Reported measurements

compound & method & optical gap [eV] \\
\hline
La0.8Ca0.2Cr0.9Co0.1O3 (ceramic, orthorhombic perovskite, UV-visible absorption) & experiment & 2.4 \\
ZnTe (film, direct, sputtered at highest substrate temperature, Tauc plot) & experiment & 2.4 \\
ZnO (film, direct, sputtered at room temperature on glass, transmittance) & experiment & 3.3 \\
ZnS (absorption spectrum) & experiment & 3.9 \\
C3N5 (powder, graphitic, Tauc plot with exponent 1/2, UV-Vis DRS Tauc plot) & experiment & 2.0 \\
CdS (film, chemical bath film, not heat treated, In overlayer, optical absorption derivative) & experiment & 2.6 \\
HfS3 (ZrSe3 type, optical absorption) & experiment & 2.8 \\
NiCr2O4 (Fd-3m, ceramic, spinel, direct-transition plot, UV-Vis absorption, 298 K) & experiment & 1.8 \\
KP15 (film, substrate temperature above 520 K, intratube order retained, photoluminescence) & experiment & 1.8 \\
CdS (film, cubic, optical transmittance) & experiment & 2.4 \\
In2O3 (Ia-3, film, bixbyite, Sn-doped (ITO), 5% Sn/In in precursor solution, degenerate, includes 0.48 eV Burstein-Moss shift, optical transmission, 298 K) & experiment & 4.2 \\
TiO2 (amorphous, film, sputtered, vacuum annealed at 150 °C, optical absorbance) & experiment & 3.4 \\